Task: give the experimental result for C60 (powder).
Answer: linear thermal expansion coefficient 21 10⁻⁶/K

Task: give the experimental result for NbC (cubic, 300 to 700 K).
Answer: linear thermal expansion coefficient 7.7 10⁻⁶/K

Q: What linear thermal expansion coefficient has been measured for Cu (typical building material)?
A: 18 10⁻⁶/K.

Q: What linear thermal expansion coefficient has been measured for Ni (99.95% Ni + Co, 273 to 373 K)?
A: 13.3 10⁻⁶/K.